{"formula": "TiC (ceramic, mean up to the stated temperature)", "source": "experimental", "linear thermal expansion coefficient [10⁻⁶/K]": 7.7}
{"formula": "Al2O3 (R-3c, sapphire, along 60 deg from c, 293 to 773 K)", "source": "experimental", "linear thermal expansion coefficient [10⁻⁶/K]": 7.7}
{"formula": "Zn (in the basal plane, 190 K)", "source": "experimental", "linear thermal expansion coefficient [10⁻⁶/K]": 10}
{"formula": "C (Fd-3m, diamond, 1000 K)", "source": "experimental", "linear thermal expansion coefficient [10⁻⁶/K]": 4.32}